Reported measurements

In the laboratory, GaP (acceptor, P site, low temperature, for Ge) shows a defect level above the valence band of 265 meV. According to lab measurements, GaP (for Mn) has a defect level above the valence band of 410 meV. According to lab measurements, In0.53Ga0.47As (acceptor, for Mg) has a defect level above the valence band of 16 meV. According to lab measurements, Ga0.47In0.53As (film, acceptor, for C, 2 K) has a defect level above the valence band of 13 meV. According to lab measurements, GaSb (double acceptor, shallower level, for Ga antisite) has a defect level above the valence band of 33 meV. In the laboratory, AlN (film, acceptor, Mg-doped 2e19 cm-3, for Mg) shows a defect level above the valence band of 630 meV. In the laboratory, Ge (donor, interstitial Au, for Au) shows a defect level above the valence band of 50 meV. In the laboratory, GaN (film, cubic, shallow acceptor, C on N site, for C) shows a defect level above the valence band of 215 meV. In the laboratory, Ge (acceptor ionization energy, for Zn) shows a defect level above the valence band of 33 meV. In the laboratory, Si (acceptor, for Ga) shows a defect level above the valence band of 72 meV. In the laboratory, SiC (P63mc, 6H, acceptor, h site, for B) shows a defect level above the valence band of 360 meV. In the laboratory, SiC (P63mc, 6H, acceptor, for Al, 298 K) shows a defect level above the valence band of 240 meV. In the laboratory, GaAs (hole trap HB4, hole emission activation energy, LPE, for Cu) shows a defect level above the valence band of 440 meV. According to lab measurements, InN (acceptor, approximate, for Mg) has a defect level above the valence band of 60 meV. According to lab measurements, SiC (R3m, 15R, acceptor, cubic-like site, for Al) has a defect level above the valence band of 230 meV. In the laboratory, CuInSe2 (acceptor, p-type, tentative assignment, for In vacancy) shows a defect level above the valence band of 22 meV. In the laboratory, Ge (acceptor complex, ionization energy, for Zn-H complex) shows a defect level above the valence band of 12.53 meV. In the laboratory, ZnSe (acceptor, LPE and OMCVD-grown, for N) shows a defect level above the valence band of 114 meV. According to lab measurements, Si ((+/0), hole trap activation energy, for divacancy) has a defect level above the valence band of 204 meV. In the laboratory, GaAs (acceptor on As site, low concentration, for Sn) shows a defect level above the valence band of 167 meV. In the laboratory, ZnSe (acceptor, approximate value, unstrained ZnSe, for Au) shows a defect level above the valence band of 550 meV. According to lab measurements, GaAs (film, acceptor, for C) has a defect level above the valence band of 26.9 meV. In the laboratory, In0.53Ga0.47As (acceptor, for Zn) shows a defect level above the valence band of 28 meV. In the laboratory, Si (neutral acceptor, ionization energy, for In) shows a defect level above the valence band of 160 meV. In the laboratory, SiC (β, acceptor, for Al) shows a defect level above the valence band of 200 meV. In the laboratory, GaSb (double acceptor, deeper level, for native defect (Ga antisite or Ga vacancy-Ga antisite complex)) shows a defect level above the valence band of 80 meV. According to lab measurements, Ge (acceptor, ground state, for In) has a defect level above the valence band of 11.4 meV. In the laboratory, C (diamond, acceptor, substitutional, hole activation energy, for B) shows a defect level above the valence band of 370 meV. In the laboratory, ZnO (film, acceptor, heavily Sb-doped p-type, approximate, from charge-balance fit, probably SbZn-2VZn complex, for Sb) shows a defect level above the valence band of 100 meV. In the laboratory, Ge (double acceptor, neutral, substitutional, for Hg) shows a defect level above the valence band of 91.5 meV. According to lab measurements, GaAs (acceptor, Ga site, optical, for Mg) has a defect level above the valence band of 28.4 meV. In the laboratory, CdTe (acceptor, for N) shows a defect level above the valence band of 56 meV.